compound & method & bulk modulus [GPa] \\
\hline
ZnCl2 (distorted CdI2 type, high-pressure phase) & experiment & 45 \\
MgSiO3 (post-perovskite, zero-pressure value from equation-of-state fit to high-pressure data) & experiment & 205.4 \\
Yb & experiment & 13.2 \\
Na0.55WO3 (pseudocubic tetragonal perovskite, C4/mmb) & experiment & 105 \\
Mg2SiO4 (Imma, polycrystal, wadsleyite, adiabatic, anhydrous, 300 K) & experiment & 170.3 \\
Co (300 K) & experiment & 191.4 \\
Pu (α) & experiment & 48.4 \\
NaI (from measured single-crystal elastic constants, 298 K) & experiment & 16.1 \\
RbCl (Fm-3m, NaCl type) & experiment & 16 \\
NaF (villiaumite) & experiment & 46.7 \\
Fe40Co40B20 (amorphous, derived from measured elastic constants, 298 K) & experiment & 184 \\
Zn4Si2O7(OH)2(H2O) (hemimorphite, isothermal, pressure derivative fixed at 4) & experiment & 70 \\
Mo2N & experiment & 301 \\
Ba6Y2Al4O15 (ceramic) & experiment & 89.8 \\
N2 (solid, 8 K) & experiment & 2.16 \\
Si (Fd-3m, diamond) & experiment & 99.2 \\
Mo (Im-3m, bcc (A2)) & experiment & 268 \\
MgAl2O4 (isothermal) & experiment & 196.4 \\
CaO (isothermal, 298 K) & experiment & 112 \\
GaAs & experiment & 75 \\
AgBr (Fm-3m, rock salt, from stiffness constants) & experiment & 40.6 \\
LiCl (Fm-3m, NaCl structure) & experiment & 29.68 \\
NaCl (isothermal, 298 K) & experiment & 23.4 \\
KAlSi3O8 (microcline) & experiment & 55 \\
CsCl (Pm-3m, CsCl structure) & experiment & 16.74 \\
PbBi2S4 (galenobismutite, third-order Birch-Murnaghan fit to 20.9 GPa) & experiment & 51 \\
Mg (P63/mmc, hcp, 300 K) & experiment & 35.2 \\
FeAl2O4 (hercynite spinel, adiabatic) & experiment & 210.3 \\
Os (quasi-hydrostatic, helium pressure medium) & experiment & 395 \\
Si (cubic) & experiment & 98 \\
InSb & experiment & 47.4 \\
Co74Fe6B20 (amorphous) & experiment & 162.8 \\